Band gap
- Re₂Y: 0 eV
- Y6Ge2.5S14: 1.71 eV